Reported measurements

formula & method & band gap [eV] \\
\hline
Cs3Sb2I9 (trigonal) & experiment & 2.05 \\
In5.00Sn6.13Pb1.87Sb10.12Bi2.88Se35 (monoclinic) & experiment & 0.62 \\